Experimental results

As measured, FeCl2 (R-3m, CdCl2 type) is found to have a unit cell of a = 3.579 Å.
As measured, MgGeP2 (zinc blende type, cubic, disordered metal atoms) is found to have a unit cell of a = 5.652 Å.
Th2S5 (orthorhombic) was studied experimentally, and its unit cell equals a = 7.623 Å, b = 7.677 Å, c = 10.141 Å.
Co0.1Mg0.9Al2O4 (Fd-3m, spinel, quenched from 1073 K) was studied experimentally, and its unit cell equals a = 8.086 Å.